As measured, Si (double acceptor, upper of its two levels, for PtH2 complex) is found to have a defect level below the conduction band of 0.1 eV. As measured, GaAs (donor, As site, for Se) is found to have a defect level below the conduction band of 0.0059 eV. As measured, Si (double donor, +/2+ transition, substitutional, for S) is found to have a defect level below the conduction band of 0.59 eV. Si (interstitial Fe paired with substitutional B, for Fe-B pair) was studied experimentally, and its defect level below the conduction band equals 0.23 eV. As measured, CdTe (after neutron or electron irradiation, for complex including Cd vacancy) is found to have a defect level below the conduction band of 0.06 eV. As measured, GaP (donor, P site, for S) is found to have a defect level below the conduction band of 0.1 eV. ZrO2 (deep donor, Y-stabilised zirconia, for Y-oxygen vacancy complex) was studied experimentally, and its defect level below the conduction band equals 2.2 eV. As measured, Ge (shallow donor, for As) is found to have a defect level below the conduction band of 0.013 eV. As measured, Si (donor, for S) is found to have a defect level below the conduction band of 0.11 eV. SiC (P63mc, 6H, donor, for V) was studied experimentally, and its defect level below the conduction band equals 1.5 eV. GaAs (bulk Cr-doped, extrapolated to 0 K, for Cr, 0 K) was studied experimentally, and its defect level below the conduction band equals 0.81 eV. As measured, Si (nitrogen-related level, float-zone n-type annealed at 750 C, for N) is found to have a defect level below the conduction band of 0.17 eV.